InSe (P63/mmc, hexagonal) by measurement -> density 5.55 g/cm³
ZrN (fcc) by measurement -> density 7.09 g/cm³
BaGeSe3 (orthorhombic, calculated from lattice parameters) by measurement -> density 4.93 g/cm³
Cu(UO2)2(PO4)2(H2O)8 (metatorbernite, natural mineral) by measurement -> density 3.68 g/cm³
H2O (ice I, hexagonal) by measurement -> density 0.918 g/cm³
PrBa2SbO6 (Fm-3m) by measurement -> density 6.676 g/cm³
MnDy4S7 (C2/m, monoclinic, Y5S7 type, directly measured density) by measurement -> density 5.81 g/cm³
BaBiI5 by measurement -> density 5.03 g/cm³
SiC (ceramic, circuit-board substrate) by measurement -> density 3.2 g/cm³
(NH4)2HPO4 (particle specific gravity) by measurement -> density 1.6 g/cm³
CoO (Fm-3m, rock salt, X-ray density, 300 K) by measurement -> density 6.433 g/cm³
K (Im-3m, bcc, 273 K) by measurement -> density 0.859 g/cm³
LiF (Fm-3m, NaCl type) by measurement -> density 2.64 g/cm³
Na4K3Mg(CrO4)B24O39(OH)(H2O)12 (P-31c, iquiqueite, calculated from cell) by measurement -> density 2.07 g/cm³
NiAs (P63/mmc, niccolite, specific gravity of natural mineral) by measurement -> density 7.5 g/cm³
NH4Fe(SO4)2(H2O)12 (cubic) by measurement -> density 1.71 g/cm³
Pu (298 K) by measurement -> density 19.81 g/cm³
ZrO2 (Fm-3m, cubic C1, slightly distorted lattice) by measurement -> density 6.27 g/cm³
C (graphite, theoretical (fully dense) density) by measurement -> density 2.25 g/cm³
Cu3SbS4 (famatinite) by measurement -> density 4.66 g/cm³
Zn8P12N24Te2 (calculated from X-ray cell) by measurement -> density 4.32 g/cm³
KBr (298 K) by measurement -> density 2.7 g/cm³
Cu3AsS4 (enargite, specific gravity) by measurement -> density 4.45 g/cm³
UB4 (tetragonal, ThB4 type) by measurement -> density 9.38 g/cm³